Researchers measured Zn (273 K) and found that its resistivity is 5.6 μΩ cm.
Researchers measured Pb (fcc, 293 K) and found that its resistivity is 20.65 μΩ cm.
When Nb (293 K) is measured, the resistivity is 16 μΩ cm.
When Ta (1800 K) is measured, the resistivity is 71 μΩ cm.